Measured properties

When C (amorphous, sp3 amorphous carbon, bulk, synthesised at high pressure) is measured, the Vickers hardness is 102 GPa.
When WB2 (WB2 type) is measured, the Vickers hardness is 27.7 GPa.
When Cu is measured, the Vickers hardness is 0.4 GPa.
When YBa2Cu3O6.95 (load 0.15 N, 300 K) is measured, the Vickers hardness is 10 GPa.